| formula | unit cell, experimental |
|---|---|
| N (hex) | a = 4.039 Å |
| Al2.67O4 (Fd-3m, film, γ, phase in multiphase electrospark coating on steel) | a = 7.98 Å |
| La2.1Pb2Bi5.9S14 (orthorhombic) | a = 21.259 Å, b = 4.042 Å, c = 28.172 Å |
| MnCoSi0.98Sb0.02 (polycrystal, TiNiSi type, 298 K) | a = 5.842 Å, b = 3.686 Å, c = 6.849 Å |
| KFeAs2O7 | a = 7.662 Å, b = 8.402 Å, c = 10.1 Å |
| CsRbKPrF7 (cubic, (NH4)3ZrF7 type) | a = 9.523 Å |
| K2SnBr6 (Fm-3m, K2PtCl6 type (J1_1)) | a = 10.5 Å |
| BaNa0.5Re0.5O3 (perovskite, doubled cubic or pseudocubic cell, 8 ABX3 formulas) | a = 8.296 Å |